composition & method & electron affinity [eV] \\
\hline
Si (cubic) & experiment & 4 \\
Si (p-type) & experiment & 4.2 \\
Ge (undoped, 300 K) & experiment & 4 \\
GaN (n-type, quoted as work function (electron affinity)) & experiment & 4.1 \\